Reported measurements

Experiments find that MgSiO3 (powder, orthorhombic perovskite) has a bulk modulus of 260 GPa. Experiment gives Si (Fd-3m) a bulk modulus of 97.7 GPa. Experiments find that Mg3Al2(SiO4)3 (pyrope, from measured single-crystal elastic constants) has a bulk modulus of 165.8 GPa. Experiment gives Cu (polycrystal, annealed tube, 1904 data) a bulk modulus of 143 GPa.